Values from experiment

NaFePO4F (orthorhombic) | measured | unit cell b = 14.122 Å
Tl1.2Ba2Cu0.7O4.8 (Tl1021, primitive tetragonal) | measured | unit cell a = 3.869 Å, c = 9.694 Å
AgBiTe2 (room-temperature phase, hexagonal, not thermodynamically stable, 298 K) | measured | unit cell a = 4.37 Å, c = 20.76 Å
Li8Nb2O9 (triclinic cell) | measured | unit cell a = 15.21 Å, b = 8.815 Å, c = 5.858 Å
Hf (P63/mmc, hcp (A3), 293 K) | measured | unit cell a = 3.186 Å
La2CoO4 | measured | unit cell c = 12.55 Å
Na2CaAl4Si6O20(H2O)7 (gonnardite, orthorhombic) | measured | unit cell a = 13.19 Å, b = 13.32 Å, c = 6.55 Å
Cs2AgAuCl6 (K7_6) | measured | unit cell a = 7.39 Å, c = 11.03 Å
U2(BO4)(PO4) (synthesized at high pressure (12.5 GPa)) | measured | unit cell a = 8.546 Å, b = 7.753 Å, c = 8.163 Å
Ca3SiO5 (powder, T2 triclinic, 955 K) | measured | unit cell a = 11.742 Å, b = 14.278 Å, c = 13.773 Å
H2O (ice, 273 K) | measured | unit cell a = 4.524 Å, c = 7.369 Å
Fe2.35Si0.65O4 (powder, spinelloid V) | measured | unit cell a = 5.848 Å, b = 8.826 Å, c = 8.319 Å
Mo0.5Re0.5 (P42/mnm, D8b) | measured | unit cell a = 9.61 Å, c = 4.98 Å
Tl3Rh(NO2)6 | measured | unit cell a = 10.93 Å
La0.67Ca0.33MnO3 (pseudo-cubic cell of orthorhombic bulk) | measured | unit cell a = 3.868 Å
Cu3Au (Pm-3m, Cu3Au type (L1_2)) | measured | unit cell a = 3.76 Å
CoI2 (P-3m1, CdI2 type) | measured | unit cell a = 3.968 Å, c = 6.663 Å
Zr0.6Hf0.4SiO4 (I41/amd, zircon) | measured | unit cell a = 6.593 Å, c = 5.978 Å
YVO4 (I41/amd, wakefieldite) | measured | unit cell a = 7.105 Å, c = 6.29 Å
FePO4 (olivine) | measured | unit cell a = 9.814 Å, b = 5.789 Å
(NH4)2NaAlF6 (Fm-3m, cubic elpasolite) | measured | unit cell a = 8.337 Å
Fe0.996N0.004 (Im-3m, bcc (A2), solubility limit of solid solution) | measured | unit cell a = 2.869 Å
Tl1.13Ba2Ca0.87Cu2O7 (P4/mmm, Tl1212) | measured | unit cell a = 3.847 Å, c = 12.721 Å
Cr2S3 (R-3, rhombohedral) | measured | unit cell a = 5.938 Å, c = 16.675 Å